Values from experiment

As measured, AuZn is found to have a melting point of 760 °C.

As measured, MoO3 is found to have a melting point of 791 °C.

As measured, LiSrAlF6 (P-31c, colquiriite, Cr3+-doped) is found to have a melting point of 766 °C.

KTiCl3 was studied experimentally, and its melting point equals 804 °C.

As measured, Ce2O3 (approximate value) is found to have a melting point of 2177 °C.

As measured, GdB2 (hexagonal) is found to have a melting point of 2050 °C.

Cl2O6 (solid, decomposes at melting point) was studied experimentally, and its melting point equals 3.5 °C.

Zn was studied experimentally, and its melting point equals 420 °C.

As measured, SrI2 is found to have a melting point of 534 °C.

As measured, Ti2Co (Fd-3m, Fe3W3C type, incongruent) is found to have a melting point of 1058 °C.

SnS was studied experimentally, and its melting point equals 881 °C.

As measured, NiSb is found to have a melting point of 1158 °C.

NbCl4F was studied experimentally, and its melting point equals 201 °C.

Lu3Al5O12 was studied experimentally, and its melting point equals 2010 °C.

KCl was studied experimentally, and its melting point equals 774 °C.

As measured, Tl2Ba2CuO6 (Tl-2201, incongruent, peritectic to Tl2Ba2O5 and liquid) is found to have a melting point of 930 °C.

As measured, YB2 (P6/mmm, AlB2 type, approximate) is found to have a melting point of 2100 °C.

As measured, TaC (fcc) is found to have a melting point of 3980 °C.

As measured, CoAl is found to have a melting point of 1648 °C.

Rb3CoCl5 was studied experimentally, and its melting point equals 506 °C.

As measured, TiC (film, fcc, approximate) is found to have a melting point of 3100 °C.

As measured, NiCl2 is found to have a melting point of 1030 °C.

Pr2O3 (hexagonal) was studied experimentally, and its melting point equals 2183 °C.

As measured, NaNbO3 (Pm-3m, cubic perovskite) is found to have a melting point of 1450 °C.